{"formula": "Al2O3 (R-3c, ceramic, α, 99.5% pure, not fully dense (3.87 g/cm3), 298 to 1273 K)", "source": "experimental", "linear thermal expansion coefficient [10⁻⁶/K]": 8.3}
{"formula": "ThO2 (ceramic, hot pressed, 293 to 1273 K)", "source": "experimental", "linear thermal expansion coefficient [10⁻⁶/K]": 9.3}
{"formula": "CaMg0.93Fe0.07SiO4 (monticellite, Pbnm setting, along b, 298 to 1068 K)", "source": "experimental", "linear thermal expansion coefficient [10⁻⁶/K]": 9.9}
{"formula": "Al2O3 (sapphire, along c)", "source": "experimental", "linear thermal expansion coefficient [10⁻⁶/K]": 6.6}